Measured properties

compound, source, effective paramagnetic moment [μB]
"Yb2(SO4)3(H2O)8 (from room-temperature susceptibility, Curie law without Weiss constant, for Yb, 298 K)", measured, 4.4